Experiments find that Na2RhF6 (powder, hexagonal) has a unit cell of a = 9.32 Å, c = 5.32 Å.

Experiment gives Cd3P2 (tetragonal Zn3P2 type) a unit cell of c = 12.28 Å.

Experiment gives TlCa2Ba2Cu3O9 (Tl-1223, tetragonal, nominal oxygen content, not determined) a unit cell of c = 15.9 Å.

Experiments find that Al has a unit cell of a = 4.02 Å.

Experiments find that FeTiO3 (R-3, ilmenite, natural terrestrial crystal, near stoichiometric) has a unit cell of a = 5.091 Å, c = 14.056 Å.

Experiments find that Na0.58Mn2O4(H2O)1.5 (powder, birnessite, subcell) has a unit cell of a = 5.175 Å, b = 2.85 Å, c = 7.337 Å.

Experiment gives PbBa0.7Sr1.3EuCeCu3O10.15 (polycrystal, Pb2222, tetragonal, slowly cooled in 1% O2-N2) a unit cell of a = 3.858 Å, c = 16.549 Å.

Experiments find that Na5Al3F14 (K7_5 type) has a unit cell of a = 7.02 Å, c = 10.38 Å.

Experiment gives ScAlMgO4 a unit cell of a = 3.236 Å, c = 25.15 Å.

Experiment gives PbAl3(PO4)(SO4)(OH)6 (hinsdalite, rhombohedral) a unit cell of a = 7.029 Å, c = 16.789 Å.

Experiment gives Ge3Zn2O8 (ordered spinel) a unit cell of a = 8.213 Å.

Experiments find that K3H(SO4)2 has a unit cell of a = 9.777 Å, b = 5.674 Å, c = 14.667 Å.

Experiment gives NaAl3Mn6(OH)18(SO4)2(H2O)12 (R-3, shigaite) a unit cell of a = 9.512 Å, c = 33.074 Å.

Experiments find that YbHg2 (P-3m1, CeCd2 type) has a unit cell of a = 4.896 Å, c = 3.534 Å.

Experiment gives GaN (F-43m, zincblende, 298 K) a unit cell of a = 4.5 Å.

Experiments find that YRh (Pm-3m, B2 (CsCl type), superlattice lines not detected) has a unit cell of a = 3.407 Å.

Experiments find that Ag0.9284Ge0.0716 (solid solution, 7.16 at-% Ge) has a unit cell of a = 4.087 Å.

Experiment gives Gd(OH)3 (hexagonal) a unit cell of a = 6.3 Å, c = 3.61 Å.

Experiments find that CaSrV2O6(OH)2(H2O)3 (delrioite) has a unit cell of a = 17.17 Å, b = 7.081 Å, c = 14.644 Å.

Experiment gives ScCl (R-3m) a unit cell of a = 3.473 Å, c = 26.71 Å.

Experiments find that ZnCl2(HCl)0.5(H2O) has a unit cell of a = 9.26 Å, b = 22.9 Å, c = 8.91 Å.

Experiments find that NbCr2 (Fd-3m, MgCu2 type) has a unit cell of a = 6.971 Å.

Experiments find that Nd3Rh4Sn13 (La3Rh4Sn13 type) has a unit cell of a = 9.675 Å.

Experiment gives Cu2(OH)AsO4 (olivenite, P21/n11 setting, monoclinic angle alpha 90.088 deg) a unit cell of a = 8.589 Å, b = 8.207 Å, c = 5.928 Å.

Experiment gives YCo2.6Ga2.4 (HoNi2.6Ga2.4 type) a unit cell of a = 8.817 Å, c = 4.06 Å.

Experiment gives NaClO4 (orthorhombic, Amam setting) a unit cell of a = 7.055 Å, b = 7.088 Å, c = 6.519 Å.

Experiment gives AuBe5 (cF24) a unit cell of a = 6.7 Å.

Experiment gives FeBe2 (P63/mmc, MgZn2 type, 68 at% Be) a unit cell of a = 4.223 Å, c = 6.827 Å.

Experiments find that AlPd2 (PbCl2 type) has a unit cell of a = 5.41 Å, b = 4.06 Å, c = 7.77 Å.

Experiment gives Ca(Y0.5Ta0.5)O3 (perovskite, monoclinic) a unit cell of a = 4.03 Å, b = 4.02 Å, c = 4.03 Å.

Experiments find that PbAgAsS3 (marrite) has a unit cell of a = 7.291 Å, b = 12.68 Å, c = 5.998 Å.

Experiments find that Fe3O4 (Fd-3m, magnetite) has a unit cell of a = 8.386 Å.